Reported measurements

| formula | density [g/cm³], experimental |
|---|---|
| CaMg2As2 (P-3m1, Al2CaSi2 type) | 3.4 |
| Na1.67Mn0.61Ti1.37F7 (face-centred cubic, pyrochlore-like) | 3 |
| NaClO4 (anhydrous) | 2.5 |
| WB (Cmcm, orthorhombic high-temperature form) | 16 |
| CaZrSi2O7 (gittinsite) | 3.6 |
| NH4BF4 (orthorhombic, 288 K) | 1.9 |
| Hg (solid, 200 K) | 14 |
| Cd4GeS6 (monoclinic) | 4.7 |
| Li2CN2 (I4/mmm, tetragonal) | 1.5 |
| ZnO (hexagonal (6mm)) | 5.7 |
| CsI (300 K) | 4.5 |
| Na2SO4(H2O)10 (specific gravity 60/60 F, 289 K) | 1.5 |
| Sr(Mg0.33Nb0.67)O3 (perovskite-type) | 5.3 |
| Pt0.9493Ir0.0507 | 22 |
| Mo (bcc, 293 K) | 10 |
| Ag2S (argentite (acanthite), specific gravity) | 7.1 |